The band gap of KInSn2S6 is 2.17 eV. For tin nitride, Eg = 1.55 eV. Cs2SnI2Cl2 is a semiconductor whose band gap is approximately 2.62 eV. Nb4Sn has a band gap of 0 eV. It is a metal.